Measured properties

When MgSiO3 (Pbca, polycrystal, ortho-enstatite, adiabatic, from velocities at 20-40 kbar, 298 K) is measured, the pressure derivative of the bulk modulus is 10.7.

When S is measured, the pressure derivative of the bulk modulus is 7.

Researchers measured Be2SiO4 (R-3, phenakite, uncertainty ±4, 298 K) and found that its pressure derivative of the bulk modulus is 2.

When UO2 (Fm-3m, powder, fluorite, uncertainty 2) is measured, the pressure derivative of the bulk modulus is 7.